Experimental results

- NaAl11O17 (β-alumina, apparent self-diffusion, fit excluding 425 C anneal, for O, 623 to 771 K): diffusion prefactor D0 (experimental) 3.2e-05 cm²/s
- Ti0.98V0.02 (β, for V, 1173 to 1521 K): diffusion prefactor D0 (experimental) 0.006 cm²/s